| Crystal | $E_g$ (eV) |
|---|---|
| Li₂BaSiSe₄ | 2.47 |
| Li₂SrSiS₄ | 3.94 |